| composition | density [g/cm³], experimental |
|---|---|
| FeO(OH) (lepidocrocite) | 4 |
| CaAl2Si2O8 (anorthite, from specific gravity; up to 10% albite) | 2.76 |
| NaCl (Fm-3m, halite, X-ray density) | 2.166 |
| OsAsSe (P21/c, arsenopyrite type, 298 K) | 10.77 |
| Mg3(PO4)2(H2O)8 (bobierite, 288 K) | 2.195 |
| Si (film, CVD polysilicon) | 2.33 |
| Mn (at STP) | 7.44 |
| CsCdPrTe3 (orthorhombic, calculated from X-ray cell) | 5.515 |